What is the forbidden gap of Zr5Si3? It has none, as it is a metal. OsZr is metallic, so its forbidden gap is 0 eV.